{"formula": "Ba(ClO4)2(H2O)3 (298 K)", "source": "measured", "standard entropy [cal/(mol K)]": 94}